Measured properties

compound	Néel temperature (measured) [K]
GdCo2B2C (I4/mmm, LuNi2B2C type)	5.5